Q: What formation enthalpy has been measured for ReSi2 (298 K)?
A: -69 kJ/mol.

Q: What formation enthalpy has been measured for MnI2 (P-3m1, 298 K)?
A: -248 kJ/mol.

Q: What formation enthalpy has been measured for Ca10(PO4)6(OH)2 (298 K)?
A: -13500 kJ/mol.

Q: What formation enthalpy has been measured for Na2HPO4 (298 K)?
A: -1750 kJ/mol.